Measured properties

formula & method & cohesive energy [kJ/mol] \\
\hline
Hf (atomisation enthalpy at 298 K from standard-state element, 298 K) & experiment & 618.4 \\
Zr (hexagonal, standard enthalpy of atomization at 298 K, 298 K) & experiment & 608.8 \\
Pr (0 K) & experiment & 357 \\
As (enthalpy of atomisation) & experiment & 301.8 \\
Mg (atomization enthalpy at 298 K, not 0 K, 298 K) & experiment & 147.1 \\
Sm (enthalpy of formation of monatomic gas) & experiment & 207 \\
Be (standard enthalpy of atomisation, 298 K) & experiment & 324.3 \\
Tb (standard enthalpy of atomisation) & experiment & 394 \\
S (atomisation enthalpy at 298 K from standard-state element, 298 K) & experiment & 277.17 \\
Na (heat of atomization at 25 C, 298 K) & experiment & 109 \\
Ir (Fm-3m, fcc, standard enthalpy of atomisation) & experiment & 627.6 \\
Cs (atomisation enthalpy at 298 K, 298 K) & experiment & 76.065 \\
Os (enthalpy of sublimation at 25 C, 298 K) & experiment & 791 \\
Bi (sublimation enthalpy at 298 K, 298 K) & experiment & 207.1 \\
Li (standard enthalpy of atomisation) & experiment & 161.5 \\
Th (atomisation enthalpy at 298 K, from standard state, 298 K) & experiment & 598 \\